Reported measurements

[experimental] YFe5Al7 (iron magnetization per formula unit): saturation moment per atom = 0.45 μB